Laboratory data

Q: What ferroelectric Curie temperature has been measured for Bi3NbTiO9 (approximate)?
A: 900 °C.

Q: What ferroelectric Curie temperature has been measured for K4Mn(CN)6(H2O)3?
A: -40 °C.

Task: give the experimental result for Pb(Mg0.333Nb0.667)0.9Ti0.1O3 (ceramic).
Answer: ferroelectric Curie temperature 40 °C

Q: What ferroelectric Curie temperature has been measured for Sr2Bi4Ti5O18 (ceramic, five-layer Aurivillius, solid-state reaction)?
A: 285 °C.

Q: What ferroelectric Curie temperature has been measured for LiNbO3 (R3c, approximate)?
A: 1150 °C.

Task: give the experimental result for Sr0.75Ba0.25Nb2O6 (tungsten bronze, approximate).
Answer: ferroelectric Curie temperature 60 °C

Q: What ferroelectric Curie temperature has been measured for (NH4)2SO4?
A: -49.7 °C.

Task: give the experimental result for KBa2Nb5O15.
Answer: ferroelectric Curie temperature 373 °C

Q: What ferroelectric Curie temperature has been measured for LiNbO3 (R3c, stoichiometric composition, approximate)?
A: 1210 °C.

Q: What ferroelectric Curie temperature has been measured for KNbO3 (cubic-tetragonal transition)?
A: 425 °C.

Q: What ferroelectric Curie temperature has been measured for Sr2Na0.9K0.1Nb5O15 (ceramic, tungsten bronze, textured 86%, RTGG)?
A: 230 °C.

Task: give the experimental result for BaTiO3 (ceramic, approximate; cubic above, tetragonal below).
Answer: ferroelectric Curie temperature 120 °C